Reported measurements

| formula | diffusion prefactor D0 [cm²/s], experimental |
|---|---|
| Ni (for Co) | 2.8 |
| CdTe (Cd saturated, for Te, 933 to 1173 K) | 8.5e-07 |
| Si (for C, 1343 to 1673 K) | 1.9 |
| Pb0.965Sn0.035 (for Sn) | 0.21 |